{"formula": "H2O (Pn-3m, ice VII, to ice X (proton symmetrization))", "source": "measured", "transition pressure [GPa]": 90}
{"formula": "PbHfO3 (orthorhombic phase III, to phase IV of undetermined structure, approximate)", "source": "measured", "transition pressure [GPa]": 45}
{"formula": "Tm (hR24, to monoclinic C2/m)", "source": "measured", "transition pressure [GPa]": 124}
{"formula": "CuGeO3 (orthorhombic, to monoclinic)", "source": "measured", "transition pressure [GPa]": 7}
{"formula": "Pa (tetragonal, to orthorhombic alpha-U structure)", "source": "measured", "transition pressure [GPa]": 77}
{"formula": "As (to As-IV, 300 K)", "source": "measured", "transition pressure [GPa]": 125}
{"formula": "Sn (I41/amd, β-Sn (tI4-Sn), to γ-Sn, Sn-III (tI2-Pa); lower stability limit of new phase, 298 K)", "source": "measured", "transition pressure [GPa]": 9.4}
{"formula": "NaClO3 (II, to IV, 443 K)", "source": "measured", "transition pressure [GPa]": 2.415}
{"formula": "HgS (metallization)", "source": "measured", "transition pressure [GPa]": 27}
{"formula": "GaAs (F-43m, zincblende, to SC16, first appearance on compression, 673 K)", "source": "measured", "transition pressure [GPa]": 16.1}
{"formula": "SbBr3 (I, to phase II, 348 K)", "source": "measured", "transition pressure [GPa]": 0.2415}
{"formula": "Eu (Im-3m, bcc, to hcp, 298 K)", "source": "measured", "transition pressure [GPa]": 13}